In the laboratory, Bi (rhombohedral, 293 K) shows a resistivity of 109.9 μΩ cm. According to lab measurements, Pd2Si (film, electron-beam reacted thin film, about 2280 A, trace of PdSi) has a resistivity of 38.5 μΩ cm. In the laboratory, Ti (P63/mmc, hcp, 298 K) shows a resistivity of 40 μΩ cm. In the laboratory, Al (film, fcc, actual value of production-line electrode film) shows a resistivity of 3.1 μΩ cm. According to lab measurements, Cu0.54Ni0.46 has a resistivity of 50 μΩ cm. According to lab measurements, Al0.9957Cu0.0043 (polycrystal, 400 K) has a resistivity of 3.95 μΩ cm. In the laboratory, Cu (approximate, 273 K) shows a resistivity of 1.54 μΩ cm. According to lab measurements, Cu0.256Au0.744 (alloy, composition converted from wt%, 400 K) has a resistivity of 11.72 μΩ cm.